Measured properties

GaSb (polycrystal, 159 K) was studied experimentally, and its linear thermal expansion coefficient equals 5.08 10⁻⁶/K. As measured, LaLuO3 (perovskite, average over range, 298 to 1273 K) is found to have a linear thermal expansion coefficient of 4.1 10⁻⁶/K. As measured, Cu (293 to 373 K) is found to have a linear thermal expansion coefficient of 16.86 10⁻⁶/K. As measured, W is found to have a linear thermal expansion coefficient of 4.3 10⁻⁶/K. As measured, CaGdAlO4 (Yb-doped, along a) is found to have a linear thermal expansion coefficient of 7.91 10⁻⁶/K. C (graphite, along c, 300 K) was studied experimentally, and its linear thermal expansion coefficient equals 26.7 10⁻⁶/K. LaAlO3 was studied experimentally, and its linear thermal expansion coefficient equals 10 10⁻⁶/K. Be (P63/mmc, polycrystal, α, hcp, mean for random texture, 298 K) was studied experimentally, and its linear thermal expansion coefficient equals 11 10⁻⁶/K. As measured, Nd2S3 (cubic) is found to have a linear thermal expansion coefficient of 12.9 10⁻⁶/K. Al2O3 (trigonal, in the basal plane) was studied experimentally, and its linear thermal expansion coefficient equals 5.42 10⁻⁶/K. Zr (polycrystal, alpha, 293 K) was studied experimentally, and its linear thermal expansion coefficient equals 5.85 10⁻⁶/K. Ba2NaNb5O15 (along c, 773 to 823 K) was studied experimentally, and its linear thermal expansion coefficient equals -49 10⁻⁶/K. As measured, Al2O3 (ceramic, commercial substrate ceramic) is found to have a linear thermal expansion coefficient of 6.8 10⁻⁶/K. C (Fd-3m, diamond, 600 K) was studied experimentally, and its linear thermal expansion coefficient equals 3 10⁻⁶/K. SiC (F-43m, β) was studied experimentally, and its linear thermal expansion coefficient equals 4.45 10⁻⁶/K. As measured, LiNbO3 (along c, 200 K) is found to have a linear thermal expansion coefficient of 3.8 10⁻⁶/K. As measured, CsF (Fm-3m, NaCl structure, 200 K) is found to have a linear thermal expansion coefficient of 32.2 10⁻⁶/K. As measured, TaSi2 (hexagonal, 273 to 1273 K) is found to have a linear thermal expansion coefficient of 9 10⁻⁶/K. As measured, LiB3O5 (smoothed by quadratic fit in temperature, along c, 273 K) is found to have a linear thermal expansion coefficient of -95.4 10⁻⁶/K. TiN (Fm-3m, rocksalt) was studied experimentally, and its linear thermal expansion coefficient equals 9 10⁻⁶/K. As measured, SiO2 (amorphous, 473 K) is found to have a linear thermal expansion coefficient of 0.61 10⁻⁶/K. TaC0.984 (γ, 298 to 978 K) was studied experimentally, and its linear thermal expansion coefficient equals 6.52 10⁻⁶/K. As measured, Ca (Im-3m, β, bcc, 740 to 876 K) is found to have a linear thermal expansion coefficient of 33.6 10⁻⁶/K. C (Fd-3m, diamond, 300 K) was studied experimentally, and its linear thermal expansion coefficient equals 1.25 10⁻⁶/K.